Measured properties

compound	Young's modulus (measured) [GPa]
WC (293 K)	730
Si ((111) face, in the plane of a (111) wafer)	169
Al2O3 (R-3c, α, whisker, 20 um diameter)	379
Fe (polycrystal, average)	205
Sb	77.98
Si (473 K)	161
Zr (P63/mmc, hcp, textured rod samples, along c, 1133 K)	92.15
(ZrO2)0.97(Y2O3)0.03 (polycrystal, tetragonal, 298 K)	200
La (298 K)	39
Ta (grade Ta-ES)	172
Nd	38
W (298 K)	402.7
C (film, diamond-like amorphous carbon, pulsed laser-arc, deposited at 150 C, 25% sp3, partly graphitised)	160
Cu (modulus in tension)	128
Cu0.919Ge0.081 (polycrystal, annealed drawn bar, 9.14 wt% Ge, approximate)	119
Ti (commercially pure, 473 K)	95.5
Ir	514.85
MgO (ceramic, extrapolated to zero porosity, 298 K)	317
ZnS (standard grade)	74
Sb (rhombohedral)	79
Rh (298 K)	385
Ru (298 K)	447
Al2O3 (hexagonal)	390
Ta (bcc, 1273 K)	150
HfC (Fm-3m, NaCl type, sample density 11.94 g/cm3, not fully dense, 298 K)	424.4
Cu (along [100])	66.7
Pd (annealed, 298 K)	117
Cr (film, electrodeposited from fluoride-containing bath, annealed 1 h at 1200 C)	254.97
Au (298 K)	74.4
UO2 (293 K)	181.43
Ti0.7Nb0.3 (polycrystal, annealed 800 °C and water quenched)	66
ZrBe13 (cubic, 1644 K)	138